Experimental results

According to lab measurements, UAs has a Curie-Weiss temperature of 50 K.
In the laboratory, Sm0.55Sr0.45MnO3 (fit above about 2Tc) shows a Curie-Weiss temperature of 270 K.
In the laboratory, MnIn2S3Se (Fd-3m, spinel) shows a Curie-Weiss temperature of -108 K.
According to lab measurements, Mn0.01Ag0.99 (approximate, spin-glass alloy) has a Curie-Weiss temperature of 0 K.